formula & method & saturation magnetostriction [10⁻⁶] \\
\hline
Fe (α, along [111], 4.2 K) & experiment & -30 \\
Co0.04Fe1.96O3 (powder, cubic) & experiment & -15 \\
Fe2O3 (powder, γ, inverse spinel on a tetragonal superlattice) & experiment & -5 \\
Ni (maximum (saturation) value along field) & experiment & -33 \\
Fe78Si3B19 (amorphous, melt-quenched ribbon, 298 K) & experiment & 34.4 \\
Fe0.933Si0.067 (3.5 wt% Si, along [111]) & experiment & -2.3 \\
Fe0.894Si0.106 (along [111], 293 K) & experiment & 2 \\
Fe70Ru8Si6B16 (amorphous, melt-quenched ribbon, 298 K) & experiment & 21.9 \\